Values from experiment

By experiment, one obtains for Ge (diamond) a melting point of 937 °C. By experiment, one obtains for ErI3 (R-3, FeCl3 type) a melting point of 1014 °C. Measurements on La(NO3)3(H2O)6 yield a melting point of 65 °C. By experiment, one obtains for Eu2GeSe5 a melting point of 1000 °C. By experiment, one obtains for Cu2SnTe3 a melting point of 410 °C. Measurements on TcF5 (orthorhombic, CrF5 type) yield a melting point of 50 °C. Measurements on SO3 (γ (S3O9)) yield a melting point of 16.83 °C. By experiment, one obtains for Fe3Ga4 (monoclinic, incongruent (peritectic)) a melting point of 915 °C. Measurements on NaCl (Fm-3m, rock-salt) yield a melting point of 808 °C. By experiment, one obtains for Ni3Al (ordered face centered cubic) a melting point of 1390 °C. By experiment, one obtains for Er5S7 a melting point of 1620 °C. Measurements on MnSi2 (tetragonal) yield a melting point of 1150 °C. Measurements on MnSiO3 (rhodonite, incongruent) yield a melting point of 1291 °C. Measurements on MgSiO3 (protoenstatite, incongruent, to forsterite + melt) yield a melting point of 1557 °C. Measurements on InP (under 27 atm P vapour) yield a melting point of 1062 °C. Measurements on Ag8SiS6 yield a melting point of 940 °C. Measurements on Cu3As yield a melting point of 827 °C. By experiment, one obtains for Ta2O5 a melting point of 1887 °C. Measurements on GaAs (under 15 atm) yield a melting point of 1250 °C. By experiment, one obtains for CuInGeSe4 (incongruent) a melting point of 712 °C. Measurements on KCr(SO4)2(H2O)12 (cubic, incongruent) yield a melting point of 89 °C. By experiment, one obtains for RbMnCl3 a melting point of 571 °C. Measurements on IBr yield a melting point of 41 °C. By experiment, one obtains for Al2O3 (polycrystalline fibre, along fibre) a melting point of 2040 °C. Measurements on Na2B4O7 yield a melting point of 741 °C. Measurements on Bi12SiO20 yield a melting point of 900 °C. Measurements on Ti yield a melting point of 1670 °C. Measurements on YbF3 (hexagonal) yield a melting point of 1157 °C. Measurements on Os yield a melting point of 2967 °C. Measurements on Y5Si3 yield a melting point of 1895 °C. By experiment, one obtains for TaC (approximate) a melting point of 3875 °C. By experiment, one obtains for CsNO2 a melting point of 406 °C.